Measured properties

compound	melting point (experimental) [°C]
Cs2CdBr4	469
NaCl (Fm-3m, rock-salt)	808